Experimental results

W18O49 (long-term heating in vacuo) by measurement -> unit cell a = 18.33 Å, b = 3.79 Å, c = 14.04 Å
V5O9 (triclinic) by measurement -> unit cell a = 5.475 Å, b = 6.994 Å, c = 8.718 Å
VO (cubic) by measurement -> unit cell a = 4.081 Å
Zn2SiO4 (R-3, willemite) by measurement -> unit cell a = 13.938 Å, c = 9.31 Å
CaSiO3 (wollastonite-4A) by measurement -> unit cell a = 31.2 Å, b = 7.3 Å, c = 7.06 Å
(LiBH4)(NH3BH3) (monoclinic) by measurement -> unit cell a = 14.313 Å, b = 4.363 Å, c = 15.35 Å
Ba0.5Sr1.5Zn2Fe12O22 (R-3m, powder, Y-type hexaferrite, sol-gel auto-combustion sample, 298 K) by measurement -> unit cell a = 5.849 Å, c = 43.555 Å
BaB2Si2O8 (maleevite) by measurement -> unit cell a = 8.173 Å, b = 8.184 Å, c = 9.043 Å
ZnSnSb2 (F-43m, sphalerite, 298 K) by measurement -> unit cell a = 6.281 Å
Lu2CoGe2 (Sc2CoSi2 type, monoclinic, unique axis c, gamma 117.31 deg) by measurement -> unit cell a = 10.234 Å, b = 10.049 Å, c = 4.109 Å
Lu (P63/mmc, hcp, 298 K) by measurement -> unit cell a = 3.5 Å, c = 5.55 Å
NH4Cl (cP2) by measurement -> unit cell a = 3.87 Å